Laboratory data

compound, source, density [g/cm³]
"Sn2P2O7 (powder, amorphous powder)", experimental, 4.009
"CdPb2TeO6 (monoclinic, calculated from X-ray cell)", experimental, 8.932
TlCNO (293 K), experimental, 5.487
"Na3AlF6 (monoclinic, 293 K)", experimental, 2.9